Measured properties

When Cs2(AuBr2)(AuI4) (powder, Au(I) site, for Au, 16 K) is measured, the quadrupole splitting is 4.6 mm/s.